Experiments find that MnO(OH) (at 550 nm, manganite, middle principal value) has a reflectance of 17 %.